## Mg2SiO4 (Pnma, forsterite)
Lab-measured results
density: 3.23 g/cm³

## ZrN (theoretical full density)
Lab-measured results
density: 7.35 g/cm³

## Na3Li(SO4)2(H2O)6
Lab-measured results
density: 2.009 g/cm³

## Tb2Ge3Se9 (orthorhombic)
Lab-measured results
density: 5.36 g/cm³